Measured properties

According to lab measurements, TiO (fcc) has a melting point of 1700 °C.
According to lab measurements, I2 (Cmce, A14 (orthorhombic)) has a melting point of 113.6 °C.
In the laboratory, Al6Si2O13 (mullite) shows a melting point of 1860 °C.
According to lab measurements, Na2SiO3(H2O)10 (congruent, hydrate) has a melting point of 37.2 °C.